Experimental results

Tb2Ge3Se9 (orthorhombic, experimental) was studied experimentally, and its density equals 5.36 g/cm³.

Ca2PbSi3O9 (margarosanite) was studied experimentally, and its density equals 4.31 g/cm³.

K2Ca2Mg(SO4)4(H2O)2 (polyhalite) was studied experimentally, and its density equals 2.78 g/cm³.

CaMg(CO3)2 (R-3, dolomite) was studied experimentally, and its density equals 2.88 g/cm³.

As measured, Bi (printed as specific gravity) is found to have a density of 9.8 g/cm³.

Bi4Si3O12 (I-43d, eulytite, calculated from X-ray cell) was studied experimentally, and its density equals 6.76 g/cm³.

As measured, SiO2 (amorphous, fused silica, Corning 7940) is found to have a density of 2.205 g/cm³.

Y3Al5O12 (Ia-3d, garnet, doped with 1.4e20 cm-3 Nd3+, 300 K) was studied experimentally, and its density equals 4.56 g/cm³.

As measured, AuBr (tetragonal, 298 K) is found to have a density of 8.2 g/cm³.

La2(SO4)3 (given as specific gravity) was studied experimentally, and its density equals 3.6 g/cm³.

As measured, YAlO3 (perovskite, Ce-doped scintillator) is found to have a density of 5.37 g/cm³.

As measured, La (hexagonal) is found to have a density of 6.166 g/cm³.

PbSO4 (anglesite, specific gravity of mineral) was studied experimentally, and its density equals 6.38 g/cm³.

MgSiO3 (enstatite, natural gem mineral) was studied experimentally, and its density equals 3.27 g/cm³.

As measured, Hg3S2Cl2 (corderoite (α), cubic) is found to have a density of 6.89 g/cm³.

Ba3Ni2Fe24O41 (P63/mmc, Z-type hexaferrite) was studied experimentally, and its density equals 5.35 g/cm³.

S (Fddd, orthorhombic, X-ray density, 298 K) was studied experimentally, and its density equals 2.0671 g/cm³.

CaCO3 (R-3c, calcite, printed as specific gravity) was studied experimentally, and its density equals 2.71 g/cm³.

As measured, Po (cubic) is found to have a density of 9.196 g/cm³.

KAl(MoO4)2 (P-3m1, directly measured density) was studied experimentally, and its density equals 3.42 g/cm³.

As measured, CaCO3 (aragonite, biogenic crystals from inner ear) is found to have a density of 2.9 g/cm³.

Co3O4 (Fd-3m, spinel) was studied experimentally, and its density equals 6.04 g/cm³.

As measured, ThBe13 is found to have a density of 4.1 g/cm³.

As measured, (NH4)2TeO4 (297.65 K) is found to have a density of 3.024 g/cm³.